- Fe2Si5 (ζα, congruent, actual composition about 70 at% Si): melting point (measured) 1220 °C
- Mo (polycrystal, commercial wire): melting point (measured) 2600 °C
- GaSb (cubic): melting point (measured) 712 °C
- BaTiO3 (hexagonal): melting point (measured) 1610 °C
- Fe17Th2: melting point (measured) 1460 °C
- Fe2V4O13: melting point (measured) 715 °C
- ReSi2 (approximate): melting point (measured) 1930 °C
- Cu2GeSe3 (congruent): melting point (measured) 780 °C
- SnI4: melting point (measured) 144 °C
- K2Mo6O19 (incongruent): melting point (measured) 589 °C
- Li2BeF4 (phenakite): melting point (measured) 458 °C
- HgBr2: melting point (measured) 236 °C